Values from experiment

formula	piezoelectric coefficient d33 (measured) [pC/N]
Bi0.7035Ba0.33Fe0.6499Ga0.0201Ti0.33O3	402
(Bi0.5Na0.5TiO3)0.85(Bi0.5Li0.5TiO3)0.15	110
Bi0.97Ga0.065Fe0.97O3 (film, effective, substrate-clamped epitaxial film on LSMO/SrTiO3, approximate composition at peak)	53
AgGaGe2.2S1.6Se4.8 (effective coefficient, 352 K)	30.5
CdS (labelled cubic but constants have hexagonal symmetry, 298 K)	10.3
PbZr0.2Ti0.8O3 (film, random orientation, film on substrate)	81
BaTiO3 (ceramic, [110] grain-oriented by templated grain growth, 85% orientation degree, maximum value, along [110])	788
AlN (hexagonal (6mm))	5
SrCaBi4Ti5O18 (ceramic)	26
BaTiO3 (ceramic, commercial poled ceramic, 298 K)	160
Bi0.52Pb0.48Mg0.091Ti0.571Fe0.156Sc0.182O3 (perovskite)	328
K0.5Na0.5NbO3 (solid-state crystal growth)	80
Pb(Zr0.53Ti0.47)O3 (ceramic, perovskite, poled, approximate value near phase boundary)	200
KSr2Nb5O15 (ceramic, tungsten bronze, textured 90%, TGG)	45
BeO (bromellite)	0.24
Bi0.75Ba0.25Fe0.75Ti0.25O3	12.6
K0.5Bi4.5Ti4O15 (ceramic, Aurivillius, about 95% dense)	21.2
PbZr0.52Ti0.48O3 (ceramic, sintered in air, poled at 4 MV/m)	114
Bi0.425Na0.425Ba0.15Ti0.97Mn0.01Nb0.02O3 (ceramic)	110
Ca0.85Li0.075Ce0.075Bi4Ti4O15 (ceramic, Aurivillius, textured 93%, TGG)	30
K0.95Li0.05Ta0.40Nb0.60O3 (approximate value, poled along [001])	600
Pb0.92Ba0.08Nb2O6 (ceramic, co-doped with Fe, W, La and Nb, dense)	90
K0.45Na0.55NbO3 (ceramic, perovskite, 0.5 mol% K4CuNb8O23-doped, textured, F001 95%)	133
BaTiO3 (ceramic, poled ceramic)	180